Reported measurements

According to lab measurements, (Y0.70Ca0.30)Sr2Cu2.78Fe0.01(PO4)0.21O6.16 (Pmmm, polycrystal, vs metallic Fe at RT; species F, fivefold pyramidal Cu(2) site, for Fe, 298 K) has an isomer shift of 0.231 mm/s.
In the laboratory, Fe2O3 (relative to bcc alpha-Fe, for Fe) shows an isomer shift of 0.37 mm/s.
According to lab measurements, FeSe (NiAs type, relative to stainless steel, octahedral Fe2+, includes second-order Doppler shift, for Fe) has an isomer shift of 0.56 mm/s.
According to lab measurements, V2FeO4 (relative to alpha-Fe, for Fe, 300 K) has an isomer shift of 1 mm/s.
According to lab measurements, FeOOH (Pnma, goethite, against metallic Fe, very high crystallinity, for Fe, 80 K) has an isomer shift of 0.48 mm/s.
In the laboratory, AlFeF5(H2O)2 (Fe2+ site, relative to metallic iron at RT, for Fe, 297 K) shows an isomer shift of 1.31 mm/s.
In the laboratory, I2Cl6 (against ZnTe, 129I scale, for I) shows an isomer shift of 3.5 mm/s.
According to lab measurements, Fe3(PO4)2(H2O)8 (relative to Fe metal, for Fe) has an isomer shift of 1.38 mm/s.
According to lab measurements, YbCl2 (relative to YbAl2, for Yb, 4.2 K) has an isomer shift of -0.25 mm/s.
In the laboratory, Ba6Fe8S15 (relative to Fe metal, for Fe, 195 K) shows an isomer shift of 0.54 mm/s.
In the laboratory, Cs3Fe(CN)6 (relative to iron metal, for Fe, 80 K) shows an isomer shift of -0.037 mm/s.
In the laboratory, Fe3O4 (powder, inverse spinel (magnetite), A site, relative to α-Fe at 298 K, for Fe, 298 K) shows an isomer shift of 0.32 mm/s.